## HgSe (α, 298 K)
Measured results
standard entropy: 98.5 J/(mol K)

## LiCl (298 K)
Measured results
standard entropy: 59 J/(mol K)

## Pb(IO3)2 (298 K)
Measured results
standard entropy: 313 J/(mol K)

## CaSO4 (insoluble form, 298 K)
Measured results
standard entropy: 106.7 J/(mol K)

## SiC (cubic, 298 K)
Measured results
standard entropy: 16.6 J/(mol K)

## Mg3Al2Si3O12 (pyrope, 298 K)
Measured results
standard entropy: 266.27 J/(mol K)

## Ca (298 K)
Measured results
standard entropy: 42 J/(mol K)

## FeB
Measured results
standard entropy: 27.7 J/(mol K)

## KN3 (I4/mcm, tetragonal F5_2 type, 298 K)
Measured results
standard entropy: 85.98 J/(mol K)

## Rb (bcc, 298 K)
Measured results
standard entropy: 76.8 J/(mol K)

## Fe2O3(H2O)3 (amorphous)
Measured results
standard entropy: 209 J/(mol K)

## SiS2 (298 K)
Measured results
standard entropy: 80.33 J/(mol K)

## Al2SiO5 (sillimanite, 298 K)
Measured results
standard entropy: 95.9 J/(mol K)

## Sb2O5 (cubic)
Measured results
standard entropy: 125 J/(mol K)

## CaCO3 (R-3c, calcite, 298 K)
Measured results
standard entropy: 92.5 J/(mol K)

## KBF4 (298 K)
Measured results
standard entropy: 130 J/(mol K)

## Ni (fcc, 298 K)
Measured results
standard entropy: 29.87 J/(mol K)

## Ag2Te (monoclinic, 298 K)
Measured results
standard entropy: 155 J/(mol K)

## Sc (298 K)
Measured results
standard entropy: 34.6 J/(mol K)

## C (element's reference state)
Measured results
standard entropy: 5.74 J/(mol K)

## TiO2 (tetragonal (γ), 298 K)
Measured results
standard entropy: 50 J/(mol K)

## Hg2I2 (298 K)
Measured results
standard entropy: 233.5 J/(mol K)

## CoSO4 (α, includes assumed magnetic entropy below 51 K, 298.15 K)
Measured results
standard entropy: 117.38 J/(mol K)

## AlF3 (298 K)
Measured results
standard entropy: 66.44 J/(mol K)

## Ni3Sn2 (γ, 298 K)
Measured results
standard entropy: 173.7 J/(mol K)

## BaH2 (orthorhombic, 298 K)
Measured results
standard entropy: 67 J/(mol K)

## BaO (298 K)
Measured results
standard entropy: 70.4 J/(mol K)

## Li2SiO3
Measured results
standard entropy: 80.33 J/(mol K)

## NH4Cl (solid, 298 K)
Measured results
standard entropy: 94.6 J/(mol K)

## K2SnCl6 (cubic)
Measured results
standard entropy: 371 J/(mol K)

## Na2HPO4 (298 K)
Measured results
standard entropy: 150 J/(mol K)

## AlF3 (α, 298 K)
Measured results
standard entropy: 66.52 J/(mol K)